Laboratory data

As measured, CeB4 (incongruent) is found to have a melting point of 2653 K.